By experiment, one obtains for Si ((100) face, 60 s wet etched, possible thin interfacial layer, with Au, 298 K) a Schottky barrier for electrons of 0.9 eV.
By experiment, one obtains for Si ((001) face, n-type, local value at one of two spots, on or beside a dislocation, with CoSi2) a Schottky barrier for electrons of 0.68 eV.
Measurements on Si (lightly doped n-type, with Y) yield a Schottky barrier for electrons of 0.38 eV.
By experiment, one obtains for ZnSe (n-type; average where reported values spread, with Fe, 300 K) a Schottky barrier for electrons of 1.11 eV.
Measurements on GaAs ((100) face, 6.4e+16 carriers per cm³, n-type, electrodeposited Ru contact, unannealed, with Ru, 298 K) yield a Schottky barrier for electrons of 1.15 eV.
By experiment, one obtains for Si (n-type, doping below 1e17 cm-3, with Mo) a Schottky barrier for electrons of 0.57 eV.
Measurements on SiC (P63mc, (0001) face, 4H, as deposited, with Pt) yield a Schottky barrier for electrons of 1.883 eV.
By experiment, one obtains for GaAs ((100) face, 6e+16 carriers per cm³, n-type, clean interface, with Au, 298 K) a Schottky barrier for electrons of 0.87 eV.
By experiment, one obtains for SrTiO3 (Nb-doped n-type substrate; contact is a La1-xSrxMnO3 film, 5 ML or thicker) a Schottky barrier for electrons of 1.3 eV.
By experiment, one obtains for Si (n-type Si, hexagonal WSi2 formed at 450 C, with WSi2) a Schottky barrier for electrons of 0.65 eV.
Measurements on ZnS (n-type, highest reported value, with Pd, 300 K) yield a Schottky barrier for electrons of 1.87 eV.
Measurements on GaAs (n-type, vacuum-cleaved surface, with Au, 300 K) yield a Schottky barrier for electrons of 0.95 eV.
By experiment, one obtains for GaN (Ni/Au contact, (NH4)2Sx-treated surface, with Ni) a Schottky barrier for electrons of 1.099 eV.
By experiment, one obtains for Si (n-type Si, with MnSi) a Schottky barrier for electrons of 0.76 eV.
By experiment, one obtains for Si (n-type, with W) a Schottky barrier for electrons of 0.61 eV.
By experiment, one obtains for GaAs (n-type, HCl:H2O cleaned, contact annealed at 350 C, with Ni) a Schottky barrier for electrons of 0.82 eV.
By experiment, one obtains for GaAs ((100) face, n-type, clean surface, with Pb) a Schottky barrier for electrons of 0.91 eV.
Measurements on Si (amorphous, film, a-Si:H, hydrogenated amorphous silicon, with Pd) yield a Schottky barrier for electrons of 0.97 eV.
By experiment, one obtains for Si ((111) face, clean cleaved surface, with Cu) a Schottky barrier for electrons of 0.62 eV.
Measurements on Si (n-type, highest reported value, with CoSi2) yield a Schottky barrier for electrons of 0.64 eV.
Measurements on GaAs ((100) face, n-type, 1-2e17 cm-3, same before and after annealing at 350-500 C, with Pt) yield a Schottky barrier for electrons of 0.9 eV.
By experiment, one obtains for Si (n-type Si, with FeSi2) a Schottky barrier for electrons of 0.68 eV.
By experiment, one obtains for SiC (4H, highest reported value, with Ti) a Schottky barrier for electrons of 1.1 eV.
By experiment, one obtains for Si (n-type, with Ni) a Schottky barrier for electrons of 0.57 eV.
Measurements on SiC (P63mc, 6H, n-type, with Mo, 300 K) yield a Schottky barrier for electrons of 0.7 eV.
By experiment, one obtains for GaAs ((100) face, effective, 0.1 V reverse bias, n-type, NH4OH-treated surface, HCl step first, with Ni) a Schottky barrier for electrons of 0.63 eV.
Measurements on CdP2 (5e+15 carriers per cm³, n-type, electrochemically deposited metal, cleaved surface, with Pt) yield a Schottky barrier for electrons of 1.2 eV.
By experiment, one obtains for Si (n-type, with YSi2) a Schottky barrier for electrons of 0.39 eV.
Measurements on SiC (P63mc, (0001) face, 6H, n-type, Si face, with Au, 300 K) yield a Schottky barrier for electrons of 1.48 eV.
By experiment, one obtains for GaAs (n-type, with Au) a Schottky barrier for electrons of 0.87 eV.
By experiment, one obtains for SiC (P63mc, (0001) face, 6H, n-type, Si-face, as-deposited contact, with Al) a Schottky barrier for electrons of 0.3 eV.
Measurements on GaAs (film, 1e+16 carriers per cm³, n-type, polycrystalline film, after 20 min anneal at 450 C, interface reacted, with Au) yield a Schottky barrier for electrons of 0.55 eV.